Experimental results

Sb2S3 (Pnma, orthorhombic) by measurement -> electron mobility 15 cm²/(V s)
SiC (F-43m, film, 3e+17 carriers per cm³, 3C, n-type, undoped, on Si, Hall) by measurement -> electron mobility 300 cm²/(V s)
Ge (purest material available, 300 K) by measurement -> electron mobility 3950 cm²/(V s)
InP (semi-insulating, Fe and Zn co-doped, LEC-grown, Hall, 298 K) by measurement -> electron mobility 2600 cm²/(V s)
Zn0.98Al0.02O (ceramic, 9.5e+19 carriers per cm³, wurtzite, nominal composition, randomly oriented ceramic, Hall, 298 K) by measurement -> electron mobility 49.3 cm²/(V s)
Ga0.47In0.53As (film, 2e+15 carriers per cm³, LPE layer, 300 K) by measurement -> electron mobility 13800 cm²/(V s)
B by measurement -> electron mobility 7 cm²/(V s)
SiC (3C, Hall, 300 K) by measurement -> electron mobility 1000 cm²/(V s)
Ga0.47In0.53As (film, 1.2e+16 carriers per cm³, nominally undoped n-type MOCVD epilayer on InP, nearly lattice-matched, Hall, 300 K) by measurement -> electron mobility 8100 cm²/(V s)
InSb (intrinsic, purest form, drift, 300 K) by measurement -> electron mobility 80000 cm²/(V s)
Mg2Si0.6Sn0.4 (polycrystal, 1.8e+20 carriers per cm³, n-type, Sb-doped, Mg excess, 298 K) by measurement -> electron mobility 49 cm²/(V s)
SnO2 (film, 4.7e+20 carriers per cm³, Sb-doped, spray-pyrolysed polycrystalline film, 330 nm) by measurement -> electron mobility 8.1 cm²/(V s)
ZnSe (F-43m, zincblende, unintentionally doped) by measurement -> electron mobility 530 cm²/(V s)
GaN by measurement -> electron mobility 1020 cm²/(V s)
In2Te3 (F-43m, high-temperature form, sphalerite, 298 K) by measurement -> electron mobility 50 cm²/(V s)
In2O3 (film, 2.3e+20 carriers per cm³, doped with 1 wt% SnO2, degenerate n-type, 340 nm film) by measurement -> electron mobility 55 cm²/(V s)